Measured properties

## CuScO2 (R-3m, delafossite)
Experimental results
unit cell: a = 3.22 Å, c = 17.1 Å

## TbNiSn
Experimental results
unit cell: a = 7.15 Å, b = 4.45 Å, c = 7.66 Å

## Tb9.33(SiO4)6O2 (P63/m, powder, apatite)
Experimental results
unit cell: a = 9.4 Å, c = 6.83 Å

## AlBeSiO4(OH) (euclase)
Experimental results
unit cell: a = 4.62 Å, b = 14.24 Å, c = 4.75 Å

## CaO2 (I4/mmm, C11, CaC2 type, face-centred tetragonal cell)
Experimental results
unit cell: a = 5.01 Å

## Ga0.8Fe1.2O3 (powder, orthorhombic)
Experimental results
unit cell: a = 8.69 Å, b = 9.34 Å, c = 5.05 Å

## BaCdSnSe4 (orthorhombic)
Experimental results
unit cell: a = 22.38 Å, b = 22.71 Å, c = 13.59 Å

## PbO2 (niobite (columbite) type)
Experimental results
unit cell: a = 4.94 Å, b = 5.94 Å, c = 5.49 Å

## KFeSi3O8 (Fe-sanidine, 298 K)
Experimental results
unit cell: a = 8.69 Å, b = 13.12 Å, c = 7.32 Å

## FeNb2O6 (columbite)
Experimental results
unit cell: a = 14.24 Å, b = 5.73 Å, c = 5.04 Å

## Y0.15Mo0.05Er0.05Bi0.75O1.575 (Fm-3m, ceramic, δ (face-centred cubic), 298 K)
Experimental results
unit cell: a = 5.52 Å

## La1.06Fe4B4 (commensurate superstructure cell, 298 K)
Experimental results
unit cell: c = 127.81 Å

## BiMg(VO4)O (powder)
Experimental results
unit cell: a = 7.54 Å, b = 11.62 Å, c = 5.3 Å

## Na4GeSe4(H2O)14 (monoclinic)
Experimental results
unit cell: a = 12.86 Å, b = 11.21 Å, c = 8.14 Å

## V61Ti14Si25 (Pm-3n, Cr3Si type, solid solution saturated at 800 C)
Experimental results
unit cell: a = 4.76 Å

## ThAl3
Experimental results
unit cell: a = 6.49 Å, c = 4.62 Å